compound	effective paramagnetic moment (measured) [μB]
NiS2 (Pa-3, vaesite, fit to 90-435 K data, for Ni)	2.71
CeFe4P12 (Im-3, filled skutterudite, from room-temperature susceptibility, weakly temperature-dependent, per formula unit, for Ce, 298 K)	1.07
RbO3 (RbO3 type, per O3- ozonide anion, Curie-Weiss above 50 K, for O)	1.8
ErRh2Si2 (for Er)	9.45